compound, source, cohesive energy [kcal/mol]
"Pt (sublimation enthalpy to monatomic gas at 298 K, 298 K)", measured, 135.2
Pt (enthalpy of sublimation), measured, 135